{"formula": "DyNiSn (Pnma, TiNiSi type)", "source": "experimental", "Néel temperature [K]": 8.2}
{"formula": "Gd2Sn2O7 (first-order transition, anomaly temperature)", "source": "experimental", "Néel temperature [K]": 1}
{"formula": "TmCrO3 (Cr sublattice ordering, canted antiferromagnet, for Cr)", "source": "experimental", "Néel temperature [K]": 124}
{"formula": "CuMnSb", "source": "experimental", "Néel temperature [K]": 55}
{"formula": "YBa2Cu3O6.1 (tetragonal)", "source": "experimental", "Néel temperature [K]": 410}
{"formula": "Li2CuZrO4 (γ)", "source": "experimental", "Néel temperature [K]": 6.8}
{"formula": "PrTiO3 (ceramic)", "source": "experimental", "Néel temperature [K]": 89}
{"formula": "Mn3NiN (upper limit of Gamma4g + Gamma5g antiferromagnetic structure)", "source": "experimental", "Néel temperature [K]": 266}
{"formula": "Er3Cu4Si4 (Immm, powder, Gd3Cu4Ge4 type, Er(4e) sublattice, lower ordering transition)", "source": "experimental", "Néel temperature [K]": 3.3}
{"formula": "AgNMn3 (first-order transition)", "source": "experimental", "Néel temperature [K]": 290}
{"formula": "CuFeO2 (delafossite, approximate)", "source": "experimental", "Néel temperature [K]": 14}
{"formula": "PrCo2Si2 (I4/mmm, body-centered tetragonal)", "source": "experimental", "Néel temperature [K]": 30}
{"formula": "La0.88MnO2.82 (orthorhombic (O'))", "source": "experimental", "Néel temperature [K]": 140}
{"formula": "FeF3 (rhombohedral, weak ferromagnetism below TN)", "source": "experimental", "Néel temperature [K]": 363}
{"formula": "UPdIn (small canted ferromagnetic moment below 7 K)", "source": "experimental", "Néel temperature [K]": 20}
{"formula": "PdCrO2 (delafossite)", "source": "experimental", "Néel temperature [K]": 38}